Reported measurements

Measurements on Ni (initial heat of chemisorption, for O2) yield a heat of adsorption of 447.4 kJ/mol.